Reported measurements

Task: give the experimental result for Cu (normal conditions).
Answer: heat capacity 24 J/(mol K)

Task: give the experimental result for Hf (P63/mmc, hcp).
Answer: heat capacity 26 J/(mol K)

Task: give the experimental result for Er2(SO4)3(H2O)8 (monoclinic, 298 K).
Answer: heat capacity 582 J/(mol K)

Q: What heat capacity has been measured for LiH (295.5 K)?
A: 28 J/(mol K).

Task: give the experimental result for Mg (mean over range, 273 to 373 K).
Answer: heat capacity 25 J/(mol K)

Q: What heat capacity has been measured for Al2O3 (Fd-3m, γ, 298 K)?
A: 83 J/(mol K).

Q: What heat capacity has been measured for Mg2Al4Si5O18 (ceramic, cordierite, high-density grade, zero open porosity)?
A: 415 J/(mol K).

Task: give the experimental result for Ag (listed as c_v, 293 K).
Answer: heat capacity 25 J/(mol K)

Task: give the experimental result for MgF2 (polycrystal, 298 K).
Answer: heat capacity 60 J/(mol K)

Q: What heat capacity has been measured for NiCl2?
A: 72 J/(mol K).

Task: give the experimental result for Tb (298 K).
Answer: heat capacity 27 J/(mol K)

Q: What heat capacity has been measured for CuSO4 (Pnma, chalcocyanite, 298.15 K)?
A: 99 J/(mol K).

Q: What heat capacity has been measured for Al?
A: 24 J/(mol K).

Q: What heat capacity has been measured for Au (normal conditions)?
A: 26 J/(mol K).

Task: give the experimental result for Sn (293 to 373 K).
Answer: heat capacity 27 J/(mol K)

Q: What heat capacity has been measured for CeO2 (301.69 K)?
A: 62 J/(mol K).

Q: What heat capacity has been measured for PH4I (298 K)?
A: 111 J/(mol K).

Task: give the experimental result for Ir (300 K).
Answer: heat capacity 25 J/(mol K)

Q: What heat capacity has been measured for Fe (Armco iron, 99.75% pure, 300 K)?
A: 25 J/(mol K).

Q: What heat capacity has been measured for Pd (298.15 K)?
A: 26 J/(mol K).

Q: What heat capacity has been measured for Mg (hexagonal, 298 K)?
A: 25 J/(mol K).

Q: What heat capacity has been measured for Al2O3 (sapphire)?
A: 76 J/(mol K).

Task: give the experimental result for MgO (microcrystal, 298 K).
Answer: heat capacity 37 J/(mol K)

Task: give the experimental result for S (monoclinic).
Answer: heat capacity 26 J/(mol K)